CaSO4 (at 589 nm, anhydrite, middle principal value) | measured | refractive index 1.6
BaSO4 (Pnma, at 589 nm, baryte, natural, about 2% Sr, greatest principal value) | measured | refractive index 1.6
Si (at 400 nm) | measured | refractive index 5.6
Na7(AsO4)2F(H2O)19 (at 535 nm) | measured | refractive index 1.5
Co3(AsO4)2(H2O)8 (at 589 nm, least principal value) | measured | refractive index 1.6
Ca3ZrSi2O9 (P21/c, at 589 nm, baghdadite, greatest principal value) | measured | refractive index 1.7
K2Mg(SO4)2(H2O)6 (at 589 nm, greatest principal value) | measured | refractive index 1.5
(NH2OH)2H2GeF6(H2O)2 (at 589 nm, middle principal value) | measured | refractive index 1.4
CaCO3 (R-3c, at 589 nm, calcite, natural, analysed, nearly pure, in the basal plane) | measured | refractive index 1.7
Al (at 365 nm) | measured | refractive index 0.41
Au (film, at 950 nm, evaporated on glass, annealed or aged) | measured | refractive index 0.19
Ca2Fe(CN)6(H2O)12 (triclinic) | measured | refractive index 1.6
ZrO2 (film, at 500 nm) | measured | refractive index 2.1
(NH4)2SO3(H2O)1 (at 589 nm, monoclinic) | measured | refractive index 1.5
BeMg3Al8O16 (at 589 nm, taaffeite, natural red gem, Cr-bearing, in the basal plane) | measured | refractive index 1.7
Na1.6Li0.3Al10.7O17 (β''-alumina, along c) | measured | refractive index 1.6